Experiment gives Zn (hexagonal, 450 K) an elastic constant C11 of 151.38 GPa.